Experimental results

## ZrC (Fm-3m, B1 (NaCl))
Measured results
density: 6.6 g/cm³

## Sn (tetragonal, specific gravity of mineral)
Measured results
density: 7.3 g/cm³

## CuFeO2 (R-3m, delafossite, natural mineral)
Measured results
density: 5.4 g/cm³

## CaBr2 (orthorhombic, C35 type)
Measured results
density: 3.4 g/cm³

## C (P63/mmc, hexagonal diamond (lonsdaleite, 2H), theoretical density from lattice constants)
Measured results
density: 3.5 g/cm³

## Ca(Pr0.5Nb0.5)O3 (perovskite-type)
Measured results
density: 5.1 g/cm³

## Al2Be3Si6O18 (beryl)
Measured results
density: 2.6 g/cm³

## Cu (298 K)
Measured results
density: 8.9 g/cm³

## KFe(SO4)2(H2O)4 (P21/c, goldichite, measured specific gravity)
Measured results
density: 2.4 g/cm³

## Bi2O3 (bismite)
Measured results
density: 9.4 g/cm³

## Hg3S2ClI (radtkeite, orthorhombic, calculated from X-ray cell)
Measured results
density: 7 g/cm³

## Ag3SbS3 (pyrargyrite)
Measured results
density: 5.8 g/cm³

## MnO (manganosite, 298 K)
Measured results
density: 5.4 g/cm³

## ICl3 (288 K)
Measured results
density: 3.1 g/cm³

## Fe (polycrystal, commercially pure ingot iron, about 99.9%)
Measured results
density: 7.9 g/cm³

## CaTiSiO5 (sphene, specific gravity, natural gem)
Measured results
density: 3.5 g/cm³